{"formula": "B (tetragonal (192 atoms per cell))", "source": "measured", "unit cell": "a = 10.12 Å, c = 14.14 Å"}
{"formula": "LaCrO3 (powder, orthorhombic perovskite, setting with b as long axis)", "source": "measured", "unit cell": "a = 5.518 Å, b = 7.753 Å, c = 5.479 Å"}
{"formula": "Sr14Cu24O41 (chain-ladder composite, orthorhombic, CuO2 chain subsystem of composite crystal)", "source": "measured", "unit cell": "c = 2.73 Å"}
{"formula": "VNbMoTaW", "source": "measured", "unit cell": "a = 3.183 Å"}
{"formula": "NiNb3 (Pm-3m, L1_2, metastable phase)", "source": "measured", "unit cell": "a = 4.11 Å"}
{"formula": "K2WO4 (Na2SO4(I) type, high-temperature hexagonal phase)", "source": "measured", "unit cell": "a = 6.365 Å, c = 8.07 Å"}
{"formula": "AsI3 (R-3, DO5)", "source": "measured", "unit cell": "a = 7.19 Å, c = 21.38 Å"}
{"formula": "Ag2Mn2Fe(VO4)3 (alluaudite type)", "source": "measured", "unit cell": "a = 12.017 Å, b = 12.99 Å, c = 6.848 Å"}